Values from experiment

Task: give the experimental result for EuErCuTe3 (Cmcm, KZrCuS3 type, Er-Te1, shortest, for Er-Te).
Answer: bond length 3.0277 Å

Q: What bond length has been measured for CuS (P63/mmc, covellite, Cu(2) site, three bonds, for Cu-S)?
A: 2.3 Å.

Q: What bond length has been measured for SnCl4(SeOCl2)2 (one of two inequivalent bonds, for Se-Cl)?
A: 2.132 Å.

Task: give the experimental result for Na2HPO4 (average P-O bond length, for P-O).
Answer: bond length 1.55 Å

Task: give the experimental result for MoS2 (2H, for Mo-S).
Answer: bond length 2.404 Å

Q: What bond length has been measured for BaMg(CO3)2 (norsethite, shorter of two sets of 6 O, for Ba-O)?
A: 2.72 Å.

Q: What bond length has been measured for KH2PO4 (I-42d, tetragonal, for O-H, 298 K)?
A: 1.07 Å.

Task: give the experimental result for NpS (Fm-3m, NaCl type (B1), for Np-S).
Answer: bond length 2.766 Å

Q: What bond length has been measured for ScCoC2 (UCoC2 type, for C-C)?
A: 1.26 Å.

Task: give the experimental result for PbAgAsS3 (marrite, shortest of three listed distances, for Ag-S).
Answer: bond length 2.47 Å

Q: What bond length has been measured for CeO2 (Fm-3m, fluorite, for Ce-O)?
A: 2.347 Å.

Q: What bond length has been measured for TiOF2 (O and F randomly distributed, for Ti-O)?
A: 1.9 Å.

Q: What bond length has been measured for IrP3 (Im-3, skutterudite, longer edge of anion ring, for P-P, 298 K)?
A: 2.34 Å.

Q: What bond length has been measured for Zn4Sb3 (β, shorter of alternating distances in Sb2 chains, for Sb-Sb)?
A: 2.82 Å.

Task: give the experimental result for EuNi2Si2 (I4/mmm, ThCr2Si2 type, for Ni-Si).
Answer: bond length 2.338 Å

Q: What bond length has been measured for NH4NO3 (Pmmn, IV, longer of two N-O distances, for N-O)?
A: 1.26 Å.

Task: give the experimental result for Si3N4 (P31c, α, mean over coordination shell, for Si-N).
Answer: bond length 1.74 Å

Q: What bond length has been measured for LiMnO2 (Pmmn, orthorhombic, shortest of three distances in Jahn-Teller distorted octahedron, for Mn-O)?
A: 1.89 Å.

Q: What bond length has been measured for NiCO3 (R-3c, calcite type, for Ni-O)?
A: 2.076 Å.

Q: What bond length has been measured for HgSe (F-43m, zincblende, for Hg-Se)?
A: 2.62 Å.

Task: give the experimental result for Fe3(PO4)2(H2O)8 (vivianite, Fe pair in edge-sharing octahedra, for Fe-Fe, along b).
Answer: bond length 2.84 Å

Task: give the experimental result for RbI3 (Pnma, shortest contact, for Rb-I, 300 K).
Answer: bond length 3.634 Å

Task: give the experimental result for LaOF (P4/nmm, β, for La-O).
Answer: bond length 2.415 Å

Q: What bond length has been measured for PbTiO3 (cubic perovskite, high-temperature form above 490 C, for Ti-O)?
A: 1.98 Å.